- Ge (triple acceptor, first level, substitutional, for Au): defect level above the valence band (measured) 0.15 eV
- CuIn0.95Ga0.05Se2 (film, optical threshold, Lucovsky fit, attributed to divacancy, for Se-Cu divacancy): defect level above the valence band (measured) 0.88 eV
- ZnGeP2 (chalcopyrite, acceptor, thermal activation energy, for Ga): defect level above the valence band (measured) 0.31 eV
- GaAs (F-43m, zincblende, acceptor, for Cu): defect level above the valence band (measured) 0.44 eV
- GaN (shallow acceptor, Mg on Ga site, for Mg): defect level above the valence band (measured) 0.2 eV